Laboratory data

## CdS (P63mc, wurtzite, averaged)
Lab-measured results
static permittivity: 9.3

## AlN (P63mc, wurtzite)
Lab-measured results
static permittivity: 8.8